Laboratory data

compound & method & zone-centre LO phonon [cm⁻¹] \\
\hline
GaAs (semi-insulating, Cr-compensated, 298 K) & experiment & 296 \\
SrF2 & experiment & 375 \\
NaCl (Fm-3m, NaCl structure) & experiment & 270 \\
SrS (Fm-3m, NaCl type) & experiment & 284 \\
GaSb (F-43m, zincblende, 298 K) & experiment & 232.6 \\
GaAs (cubic, 298 K) & experiment & 291.8 \\
Ge (Fd-3m, TO and LO equal) & experiment & 300.7 \\
In0.39Ga0.61N (P63mc, film, wurtzite, A1, main component of two-peak fit, grown at 925 C) & experiment & 682 \\
GaSb (ZnS structure, 4 K) & experiment & 241 \\
ZnO (A1) & experiment & 584 \\
AlP & experiment & 501 \\
Al0.54Ga0.46As (GaAs-like mode) & experiment & 269.8 \\
CdTe (from spacing of edge emission peaks, 1.6 K) & experiment & 177 \\
SrF2 (Fm-3m, fluorite, 300 K) & experiment & 383 \\
Si (Fd-3m, diamond) & experiment & 520 \\
MgO & experiment & 718 \\
GaAs & experiment & 284 \\
CaF2 (Fm-3m, fluorite, 300 K) & experiment & 474 \\
CdTe (F-43m, zinc-blende, 80 K) & experiment & 173 \\
NaBr (Fm-3m, NaCl type) & experiment & 209 \\
Mn0.3Cd0.7Te (F-43m, zincblende, LO2, MnTe-like mode of two-mode alloy, 77 K) & experiment & 203 \\
CuBr (zincblende, 40 K) & experiment & 170 \\
SiC (along c) & experiment & 972 \\
CaF2 & experiment & 479 \\